Reported measurements

Q: What resistivity has been measured for Au0.448Pd0.552 (273 K)?
A: 26.7 μΩ cm.

Q: What resistivity has been measured for Ta (residual resistivity subtracted, 200 K)?
A: 8.6 μΩ cm.

Q: What resistivity has been measured for Cu (77 K)?
A: 0.2 μΩ cm.

Q: What resistivity has been measured for TiB?
A: 20.1 μΩ cm.

Task: give the experimental result for Nb2AlC (211 MAX phase, 300 K).
Answer: resistivity 39 μΩ cm

Task: give the experimental result for Ni (fcc, 273 K).
Answer: resistivity 6.25 μΩ cm

Task: give the experimental result for Bi (293 K).
Answer: resistivity 115 μΩ cm

Q: What resistivity has been measured for Pd (conductivity, 273 K)?
A: 10.6 μΩ cm.

Task: give the experimental result for CoPdO2 (R-3m, delafossite, in the basal plane, 298 K).
Answer: resistivity 2 μΩ cm

Task: give the experimental result for K (residual resistivity subtracted, 150 K).
Answer: resistivity 3 μΩ cm

Q: What resistivity has been measured for Pu0.965Ga0.035 (δ, 298 K)?
A: 110 μΩ cm.

Task: give the experimental result for K (293 K).
Answer: resistivity 6.9 μΩ cm

Q: What resistivity has been measured for Al (99.95%, commercial electric grade, 300 K)?
A: 2.55 μΩ cm.

Task: give the experimental result for Ru (P63/mmc, hcp, in the basal plane, 100 K).
Answer: resistivity 1.55 μΩ cm

Task: give the experimental result for PdGe (film, grown by annealing Pd film on undoped Ge(001)).
Answer: resistivity 13 μΩ cm

Q: What resistivity has been measured for Cu0.9047Pd0.0953 (350 K)?
A: 10.01 μΩ cm.

Task: give the experimental result for Zn (90 K).
Answer: resistivity 1.62 μΩ cm

Task: give the experimental result for Zr (600 K).
Answer: resistivity 91.5 μΩ cm

Task: give the experimental result for Zr85Si15 (amorphous).
Answer: resistivity 270 μΩ cm

Task: give the experimental result for W (100 K).
Answer: resistivity 1.02 μΩ cm

Task: give the experimental result for Cd (drawn, 113 K).
Answer: resistivity 2.72 μΩ cm

Task: give the experimental result for Fe0.512Ni0.488 (50 wt% Ni).
Answer: resistivity 34 μΩ cm

Q: What resistivity has been measured for Fe (Im-3m, bcc, 293 K)?
A: 9.7 μΩ cm.

Task: give the experimental result for Ag (conductivity, approximate, 293 K).
Answer: resistivity 1.59 μΩ cm